By experiment, one obtains for MoO3 (film, CVD at 200 C, annealed at 300 C, mixed monoclinic and orthorhombic, Tauc plot) an optical gap of 3.1 eV.
Measurements on ZnO (P63mc, film, wurtzite, undoped, sputtered at 275 C, optical transmittance and reflectance) yield an optical gap of 3.3 eV.
By experiment, one obtains for ZnO (film, Nb-doped, direct, sputtered at 300 C, optical transmittance) an optical gap of 3.4 eV.
Measurements on Si (amorphous, film, CVD at 650 C, Tauc plot) yield an optical gap of 1.4 eV.
By experiment, one obtains for Si (amorphous, film, hydrogenated, 35% H2, glow discharge in silane) an optical gap of 2.0 eV.
Measurements on La0.8Ca0.2Cr0.87Co0.1Cu0.03O3 (direct, UV-vis absorption) yield an optical gap of 1.9 eV.
Measurements on InSb (approximate one-photon absorption edge, 2 K) yield an optical gap of 0.2 eV.
Measurements on ZnO (P63mc, film, wurtzite, direct, doped with 2 at.% Ta, sputtered at 275 C, Tauc plot) yield an optical gap of 3.4 eV.
Measurements on CuWO4 (film, wolframite, polycrystalline, annealed at 500 C, photocurrent spectroscopy Tauc plot) yield an optical gap of 2.2 eV.
Measurements on ZnHg3S2Cl4 (hexagonal) yield an optical gap of 2.6 eV.
By experiment, one obtains for SnO2 (film, undoped, CVD on quartz at 500 °C) an optical gap of 4.0 eV.
By experiment, one obtains for BiOI (bulk material, approximate value) an optical gap of 1.9 eV.
Measurements on AlN yield an optical gap of 6.3 eV.
Measurements on Ge0.97Si0.03 (film, hydrogenated film, plasma-deposited at 300 C, approximate value) yield an optical gap of 1.1 eV.
By experiment, one obtains for Si0.81H0.19 (amorphous, film, hydrogenated a-Si, as-deposited, before implantation, optical absorption) an optical gap of 1.9 eV.
By experiment, one obtains for ZnO (P63mc, film, wurtzite, direct, doped 0.2 at.% Er, sputtered at 150 C, optical absorption) an optical gap of 3.3 eV.
By experiment, one obtains for NaBiO3 (diffuse reflectance) an optical gap of 2.5 eV.
Measurements on K0.44Bi0.44Ba0.12TiO3 (ceramic, direct-gap Tauc extrapolation, UV-visible Tauc plot) yield an optical gap of 3.1 eV.
By experiment, one obtains for Ba2Si5N8 (approximate, reflection spectra) an optical gap of 4.0 eV.
By experiment, one obtains for Ga2O3 (β, along [001]) an optical gap of 4.6 eV.
Measurements on Si (amorphous, film, DC magnetron sputtered in pure argon, no methane, Tauc plot) yield an optical gap of 1.5 eV.
Measurements on SnO2 (P42/mnm, film, rutile, direct, doped with 2 wt% Sb, partly amorphous, reflectance Tauc plot) yield an optical gap of 3.6 eV.
By experiment, one obtains for BaTiO3 (amorphous, film, direct allowed, annealed at 373 K, 80 nm thick, predominantly amorphous, transmittance Tauc plot) an optical gap of 3.9 eV.
Measurements on Mg2Sn (approximate optical threshold, optical absorption, 298 K) yield an optical gap of 0.2 eV.